Laboratory data

Measurements on TaSe2 (4Ha) yield a unit cell of a = 3.43 Å. By experiment, one obtains for BaBi4Ti4O15 a unit cell of a = 5.461 Å, b = 5.461 Å, c = 41.85 Å. Measurements on Pb3Fe2O6 (tetragonal) yield a unit cell of a = 3.91 Å, c = 15.28 Å. By experiment, one obtains for Mo2C (β, orthorhombic) a unit cell of a = 4.733 Å, b = 6.034 Å, c = 5.206 Å. By experiment, one obtains for CuBiSe2 (fcc) a unit cell of a = 5.69 Å. Measurements on LiTa3O8 (H (high-temperature), doubled b axis cell) yield a unit cell of b = 7.696 Å. Measurements on BaTiO3 (powder, tetragonal) yield a unit cell of a = 3.994 Å, c = 4.038 Å. By experiment, one obtains for AgCl (cF8) a unit cell of a = 5.55 Å.